composition	superconducting temperature (experimental) [K]
Y0.2Nd0.2Sm0.2Eu0.2Gd0.2Ba2Cu3O7 (polycrystal, oxygen content 7-δ, nominal composition)	93
Nb (bcc)	9.3
CoTi2 (Fe3W3 type)	3.4
Nb3Ge (cubic)	24
SN (poly(sulfur nitride))	0.26
YOs4P12 (Im-3, filled skutterudite, approximate)	3
(Mo0.6Ru0.4)82B18 (amorphous, metallic glass)	6
TaSe3	2.1
Sc0.171Zr0.171Nb0.171Ta0.171Rh0.1575Pd0.1575 (Pm-3m, CsCl-type)	6.2
V3Al (Pm-3n, A15)	12
YBa2Cu3O6.75 (orthorhombic, midpoint of diamagnetic transition)	57
Nb2N (hexagonal)	8.6
Ti0.25Zr0.75 (P63/mmc, α (hcp))	1.2
HgBa2Ca2Cu3O8 (Hg-1223, ambient pressure, unspecified oxygen excess)	135
Tl2Ba2Ca2Cu3O10 (ceramic, nominal formula)	122
RbHgC4 (stage 1)	0.99
Zr70Be30 (amorphous, liquid-quenched metallic glass)	2.8
MgB2 (hexagonal)	39
La1.94Sr0.06CuO4 (film, approximate, epitaxial film on SrTiO3)	18
Sm3Ba5Cu8O18 (Pmm2, maximum Tc)	97
Tc3Mo (highest reported)	16
Nb3Ge (Pm-3n, A15, stabilized by traces of oxygen or aluminum)	23
YBa2Cu3O7 (123, highest reported)	92
HgBa2CuO4 (nominal formula, oxygen content variable)	95
Ti0.3Nb0.7	10
W (film, ion-sputtered thin film, enhanced over bulk)	5.5
Ce2PdIn8 (P4/mmm, Ho2CoGa8 type)	0.7
Li2Pd3B (P4332, cubic)	7.5
YBa2Cu3O7	89
PdH0.89	3.1
Tb0.05Y0.95Ni2B2C	14
Y2Ba4Cu7O14.92 (powder, 247, oxidized sample, superconducting volume fraction about 15%)	80